- KI (Tl-activated scintillator): density (measured) 3.13 g/cm³
- ZnSeO3(H2O) (monoclinic): density (measured) 3.83 g/cm³
- Ca (298 K): density (measured) 1.5 g/cm³
- SiC: density (measured) 3.19 g/cm³